Experiments find that Sc2W3O12 (along b, 10 to 450 K) has a linear thermal expansion coefficient of 5.6 10⁻⁶/K.
Experiments find that Pb (commercial chemical lead, 298 K) has a linear thermal expansion coefficient of 29 10⁻⁶/K.
Experiments find that Na3Zr2Si2PO12 (ceramic, NaSICON, 298 to 1073 K) has a linear thermal expansion coefficient of 7.5 10⁻⁶/K.
Experiment gives Cu (slope at 0 C from quadratic length fit, 273 K) a linear thermal expansion coefficient of 16 10⁻⁶/K.
Experiments find that Al2Fe (600 K) has a linear thermal expansion coefficient of 15 10⁻⁶/K.
Experiment gives Sr2AlTaO6 a linear thermal expansion coefficient of 9 10⁻⁶/K.
Experiments find that SiO2 (amorphous, vitreous silica, 293 K) has a linear thermal expansion coefficient of 0.34 10⁻⁶/K.
Experiment gives Pu (β, body-centered monoclinic, 366 to 463 K) a linear thermal expansion coefficient of 42 10⁻⁶/K.